[experimental] Fe0.8514Ni0.1486 (polycrystal, for Fe, 1298 to 1548 K): activation energy of diffusion = 286 kJ/mol
[experimental] Fe (Im-3m, ferrite (bcc), for C): activation energy of diffusion = 75 kJ/mol
[experimental] Pb (polycrystal, for Ag, 423 to 573 K): activation energy of diffusion = 61 kJ/mol
[experimental] Ag (fcc, second term of two-exponential fit, for Ag, 594 to 994 K): activation energy of diffusion = 218 kJ/mol
[experimental] Fe (Im-3m, α (bcc), for Ni): activation energy of diffusion = 259 kJ/mol
[experimental] NaCl (for Cs, 870 to 970 K): activation energy of diffusion = 192 kJ/mol
[experimental] CaCO3 (R-3c, calcite, in CO2, for O, 923 to 1123 K): activation energy of diffusion = 422 kJ/mol
[experimental] Fe0.98Cr0.02 (polycrystal, for Cr, 1073 to 1673 K): activation energy of diffusion = 244 kJ/mol
[experimental] Ag (vacancy mechanism, for Au): activation energy of diffusion = 191 kJ/mol
[experimental] Cu (fcc, for Zn): activation energy of diffusion = 191 kJ/mol
[experimental] Cu (for Cd, 1043 to 1343 K): activation energy of diffusion = 195 kJ/mol
[experimental] W (chemical diffusion, for Li, 1363 to 1503 K): activation energy of diffusion = 174 kJ/mol
[experimental] Ag0.957Ge0.043 (polycrystal, for Ag, 973 to 1123 K): activation energy of diffusion = 186 kJ/mol
[experimental] NaF (for F, 903 to 1213 K): activation energy of diffusion = 299 kJ/mol
[experimental] Fe (Im-3m, α, interstitial diffusion, for C): activation energy of diffusion = 80 kJ/mol
[experimental] FeO (wustite, nonstoichiometric, H2O/H2 pressure ratio 2.4, for O, 973 to 1423 K): activation energy of diffusion = 226 kJ/mol
[experimental] Al2O3 (for Al): activation energy of diffusion = 375 kJ/mol
[experimental] Cd (for Cd, along c): activation energy of diffusion = 76 kJ/mol
[experimental] Fe0.8478Cr0.1522 (polycrystal, α, paramagnetic, for Fe, 999 to 1050 K): activation energy of diffusion = 216 kJ/mol
[experimental] Ti (Im-3m, β (bcc), for N): activation energy of diffusion = 142 kJ/mol
[experimental] Fe0.657Mn0.343 (for Mn, 1263 to 1513 K): activation energy of diffusion = 242 kJ/mol
[experimental] CdO (nominally dry, for O): activation energy of diffusion = 248 kJ/mol
[experimental] Fe3O4 (for Fe, 1023 to 1273 K): activation energy of diffusion = 230 kJ/mol
[experimental] Fe (Im-3m, α, just below 900 C, for C): activation energy of diffusion = 80 kJ/mol